formula, source, microindentation hardness [GPa]
ZrN, experimental, 19.83
"C0.92H0.08 (amorphous, film, a-C:H, r.f. plasma from benzene, 150 V bias, sp3/sp2 0.3)", experimental, 6.5
"HfB2 (0.3 N load, 298 K)", experimental, 28.4
"NbSi2 (film, hexagonal, 50 g load, diffusion coating)", experimental, 11.25
"WC (Berkovich indenter, 2 N load)", experimental, 25.72
V3Si (cubic), experimental, 15
CrB2, experimental, 17
NiSi, experimental, 4
"MoB (β, orthorhombic)", experimental, 25
"C (Fd-3m, (100) face, diamond, dry)", experimental, 130
"Si3N4 (ceramic, unreinforced matrix, 100% dense)", experimental, 16
"NiSi2 (load 0.5 N, 293 K)", experimental, 10.19
AlN (hexagonal), experimental, 12
ZrB2, experimental, 22.5
ZrB2 (hexagonal), experimental, 22
Nb2O5 (load 0.98 N), experimental, 7.34
"FeSi2 (load 0.5 N, 293 K)", experimental, 10.74
Mo3Si, experimental, 13.1
C (diamond), experimental, 98.1
"TbB6 (load 1 N, 298 K)", experimental, 22.6
"Y3Al5O12 (Ia-3d, ceramic, garnet, Nd-doped, about 1 at.%)", experimental, 15.5
Cu2GeS3 (298 K), experimental, 4.6
NdB6 (load presumably 490 mN), experimental, 25.01
Ga2O3 ((001) face), experimental, 8.42